Measured properties

According to lab measurements, BiOCl (PbFCl type) has a band gap of 3.3 eV. In the laboratory, CdTe (F-43m, zincblende, 300 K) shows a band gap of 1.5 eV. According to lab measurements, In0.48Al0.52P (indirect, lattice-matched to GaAs) has a band gap of 2.3 eV. In the laboratory, B (298 K) shows a band gap of 1.55 eV.